Values from experiment

composition	static permittivity (measured)
SrTiO3 (perovskite, 298 K)	320
Ge (300 K)	16.3
La0.5Na0.5Mg0.5W0.5O3 (ceramic, microwave frequency)	21
Ba0.92Ca0.08TiO3 (ceramic, poled, K3 along poling axis, along c, 298 K)	1200
Ba2NaNb5O15 (orthorhombic, along c)	42
HgSe (F-43m, sphalerite, 10 kHz to 1 MHz, 298 K)	25.6
NiWO4 (epsilon33, at 5-500 kHz, along x3, 298 K)	19.7
ZnSe (component 11, clamped and unclamped equal, at 10 kHz, 298 K)	9.12